Experiment gives Al70Pd21Mn9 (quasicrystalline, annealed, fit above 250 K) a Curie-Weiss temperature of 197.1 K.
Experiments find that PuP (Fm-3m, NaCl type) has a Curie-Weiss temperature of 130 K.
Experiments find that MnS (α, approximate, short fit range above Néel temperature) has a Curie-Weiss temperature of -465 K.
Experiments find that Bi1.60Mn1.2Nb1.2O7 (Fd-3m, pyrochlore) has a Curie-Weiss temperature of -35 K.
Experiment gives K2WCl6 a Curie-Weiss temperature of -180 K.
Experiments find that HgCo(NCS)4 (powder, Curie-Weiss fit above 70 K) has a Curie-Weiss temperature of -1.1 K.
Experiment gives Ce3Si a Curie-Weiss temperature of -60 K.
Experiments find that TbP (Fm-3m, NaCl type) has a Curie-Weiss temperature of 3 K.
Experiment gives Er (hexagonal, along c) a Curie-Weiss temperature of 61.7 K.
Experiment gives RbCuCl3 (β, along c) a Curie-Weiss temperature of 2 K.
Experiments find that UCd11 (Curie-Weiss fit 80-300 K) has a Curie-Weiss temperature of -20 K.
Experiment gives CrBr3 a Curie-Weiss temperature of 47 K.
Experiments find that NpC has a Curie-Weiss temperature of 225 K.
Experiments find that TmCo2Si2 has a Curie-Weiss temperature of -8 K.
Experiment gives Tb (α, fit over 275-375 K) a Curie-Weiss temperature of 237 K.
Experiment gives Li4Mn5O12 (spinel) a Curie-Weiss temperature of -55 K.